Laboratory data

Experiments find that Ga (crystalline) has a bulk plasmon energy of 13.75 eV.

Experiment gives NiAl (film) a bulk plasmon energy of 17.8 eV.